Values from experiment

CuAlGeS4 (tetragonal, directly measured) | lab-measured | density 3.35 g/cm³
Cu5.976Hg0.972SiSe6 (cubic, calculated from X-ray cell) | lab-measured | density 6.5408 g/cm³
Pd2Al3 | lab-measured | density 6.132 g/cm³
AgPb4Sb4S10 (zoubekite, calculated from cell) | lab-measured | density 5.15 g/cm³